Reported measurements

Q: What unit cell has been measured for Cu2Se (berzelianite, approximately C1 type)?
A: a = 5.84 Å.

Q: What unit cell has been measured for LuMnO3 (hexagonal)?
A: a = 6.05 Å, c = 11.41 Å.

Q: What unit cell has been measured for Na(BH4)0.21Cl0.79 (Fm-3m, powder, NaCl-type)?
A: a = 5.73 Å.

Task: give the experimental result for Sr3Ti2O7 (I4/mmm, Ruddlesden-Popper).
Answer: unit cell a = 3.9 Å, c = 20.4 Å